Task: give the experimental result for (ZrO2)0.845(Y2O3)0.155 (cubic).
Answer: elastic constant C44 65.8 GPa

Task: give the experimental result for CaFeSi2O6 (hedenbergite, 298 K).
Answer: elastic constant C44 55 GPa